Values from experiment

LaTiO3 (perovskite) by measurement -> Néel temperature 146 K
Yb0.8Nd0.2FeO3 by measurement -> Néel temperature 640 K
YFeO3 (Pnma, orthorhombic perovskite, canted, weak ferromagnetism) by measurement -> Néel temperature 644 K
HoMn0.6Cr0.4O3 (Pnma, orthorhombic GdFeO3 type, upper of two Néel temperatures (Mn/Cr and Ho moments order separately)) by measurement -> Néel temperature 103 K